As measured, Mo is found to have a plasma energy of 7.5 eV.
Ag (free-electron part, using optical mass) was studied experimentally, and its plasma energy equals 9.2 eV.
Au was studied experimentally, and its plasma energy equals 8.7 eV.
As measured, VSi2 (in the basal plane) is found to have a plasma energy of 1.6 eV.
La1.8Sr0.2CuO4 (simple Drude fit including midinfrared absorption, in the basal plane, 300 K) was studied experimentally, and its plasma energy equals 2.4 eV.
As measured, Hg2.82AsF6 (Hg content nominal, from crystallography, in the basal plane, 298 K) is found to have a plasma energy of 5.2 eV.
As measured, Al (Drude fit to measurements, epsilon infinity taken as 1) is found to have a plasma energy of 14.76 eV.
As measured, Cu (Fm-3m, fcc) is found to have a plasma energy of 7.39 eV.
As measured, Cu is found to have a plasma energy of 7.4 eV.
Ag (Drude model parameter) was studied experimentally, and its plasma energy equals 9.1 eV.
As measured, K3C60 (approximate, Drude fit in far infrared) is found to have a plasma energy of 1.5 eV.
Au (Drude parameter) was studied experimentally, and its plasma energy equals 9.03 eV.
As measured, LaB6 (conduction electrons, interband contribution separated) is found to have a plasma energy of 4.3 eV.
As measured, Au is found to have a plasma energy of 8.6 eV.
KC8 (unscreened, graphite intercalation compound) was studied experimentally, and its plasma energy equals 5.8 eV.
La0.7Ca0.3MnO3 (film, unscreened, from Drude fit, 16 K) was studied experimentally, and its plasma energy equals 1.6 eV.
YBa2Cu3O7 (film, Drude part only, mid-infrared band separate, in the basal plane) was studied experimentally, and its plasma energy equals 1.141 eV.
As measured, (TaSe4)2I (along c) is found to have a plasma energy of 1.2 eV.
KC8 (effective Drude value, E perpendicular to c, in the basal plane) was studied experimentally, and its plasma energy equals 4.5 eV.
K0.3MoO3 (along b) was studied experimentally, and its plasma energy equals 2.7 eV.
As measured, CsBiC4 (β, stage 1, in the basal plane) is found to have a plasma energy of 2.5 eV.
As measured, Al (intraband Drude term, fit at 0.4 eV) is found to have a plasma energy of 12.7 eV.
K was studied experimentally, and its plasma energy equals 3.9 eV.
As measured, SN ((SN)x polymer, light polarised along chain axis, along b) is found to have a plasma energy of 5.99 eV.
As measured, CsC8 (approximate, effective Drude value, E parallel to c, along c) is found to have a plasma energy of 2 eV.
As measured, Au (approximate, Drude plasma energy) is found to have a plasma energy of 9 eV.